## Os (at 273 or 293 K)
Experimental results
linear thermal expansion coefficient: 4.7 10⁻⁶/K

## C (Fd-3m, diamond, 1500 K)
Experimental results
linear thermal expansion coefficient: 5.6 10⁻⁶/K